composition	unit cell (measured)
MnHo2S4 (orthorhombic)	a = 12.54 Å, b = 12.66 Å, c = 3.76 Å
Lu5Si4 (monoclinic)	a = 7.2 Å, b = 14.11 Å, c = 7.46 Å